Laboratory data

Q: What piezoelectric coefficient e11 has been measured for La3Ga5SiO14 (P321, langasite)?
A: -0.35 C/m².